Measured properties

Task: give the experimental result for Fe (Im-3m, α (bcc, W type), to ε, hcp Mg type).
Answer: transition pressure 13 GPa

Q: What transition pressure has been measured for Xe (solid, metallization (insulator to metal), not a structural transition)?
A: 150 GPa.

Task: give the experimental result for LaTe (Fm-3m, NaCl type, to CsCl type (coordination 6 to 8)).
Answer: transition pressure 7 GPa

Task: give the experimental result for MnO (metallization).
Answer: transition pressure 110 GPa

Q: What transition pressure has been measured for Pr (oI16, to oS4)?
A: 20 GPa.

Task: give the experimental result for Zn0.76Be0.24Se (F-43m, zinc blende, to rock salt (metallic), onset, increasing pressure, 298 K).
Answer: transition pressure 24 GPa

Task: give the experimental result for Cr2Ge2Te6 (R-3, approximate; isostructural transition, layered to non-layered, 298 K).
Answer: transition pressure 14 GPa

Q: What transition pressure has been measured for AgInSe2 (to NaCl-like structure)?
A: 4 GPa.

Q: What transition pressure has been measured for LaN (Fm-3m, rock salt, onset, to tetragonally distorted CsCl-type, reversible)?
A: 22 GPa.

Q: What transition pressure has been measured for CoCrFeMnNi (fcc, to hcp, neon medium, cold rolled)?
A: 7.1 GPa.

Task: give the experimental result for GaAs (F-43m, film, zincblende, to opaque high-pressure beta phase, on increasing pressure, 298 K).
Answer: transition pressure 17 GPa

Task: give the experimental result for AlN (ZnS type, to NaCl or NiAs type, coordination 4 to 6).
Answer: transition pressure 17 GPa

Q: What transition pressure has been measured for KNO3 (II, to IV, 293.2 K)?
A: 0.28 GPa.

Q: What transition pressure has been measured for Li (to hR1, 300 K)?
A: 40 GPa.

Task: give the experimental result for Fe2SiO4 (olivine, to spinel structure, at 650 °C, 923 K).
Answer: transition pressure 5.2 GPa

Q: What transition pressure has been measured for Cs (Im-3m, bcc (Cs I), to fcc Cs II, 298 K)?
A: 2.2 GPa.

Task: give the experimental result for KCN (I, to II, 353 K).
Answer: transition pressure 0.47 GPa

Task: give the experimental result for Ce (Fm-3m, cF4-Cu type, to mC4-Ce type, 298 K).
Answer: transition pressure 5.1 GPa

Q: What transition pressure has been measured for KClO3 (273 K)?
A: 0.56 GPa.

Q: What transition pressure has been measured for MnTiO3 (R3c, LiNbO3 structure (MnTiO3 II), to orthorhombic perovskite (MnTiO3 III), 298 K)?
A: 2.5 GPa.

Q: What transition pressure has been measured for CaNbF6 (cubic ReO3-type, to unspecified structure, 298 K)?
A: 0.4 GPa.

Q: What transition pressure has been measured for S (to bco structure)?
A: 84 GPa.

Q: What transition pressure has been measured for Ce (to c (cubic close-packed), volume collapse)?
A: 0.76 GPa.

Q: What transition pressure has been measured for Sr (tI4 Sn type (Sr-III), to monoclinic mC12 (Sr-IV), 298 K)?
A: 38 GPa.

Task: give the experimental result for K2S (479.6 K).
Answer: transition pressure 0.49 GPa

Q: What transition pressure has been measured for H2O (ice VI, to ice VII, 273.15 K)?
A: 2.2 GPa.

Q: What transition pressure has been measured for Ti2O3 (R-3c, tistarite, to Th2S3 type, Pnma, 1850 K)?
A: 19 GPa.

Q: What transition pressure has been measured for Sb2Te3 (C2/m, β, to γ-Sb2Te3 (C2/c))?
A: 15 GPa.

Task: give the experimental result for Ag2O (Pn-3m, powder, cuprite, to hexagonal structure, approximate).
Answer: transition pressure 0.4 GPa

Task: give the experimental result for CaSnO3 (perovskite, to post-perovskite (CaIrO3-type), 2000 K).
Answer: transition pressure 40 GPa

Task: give the experimental result for CeO2 (Fm-3m, fluorite, to orthorhombic alpha-PbCl2 type).
Answer: transition pressure 31 GPa

Q: What transition pressure has been measured for Li (Im-3m, bcc, to fcc, 298 K)?
A: 6.9 GPa.